Laboratory data

formula	bond length (experimental) [Å]
Tl1.17Ca0.83Ba2Cu2O6.75 (1212, apical, for Tl-O)	2
HfO2 (Fm-3m, cubic fluorite, for Hf-O)	2.2